Experiments find that LiH3(SeO3)2 (298 K) has a piezoelectric coefficient d13 of -12.1 pC/N.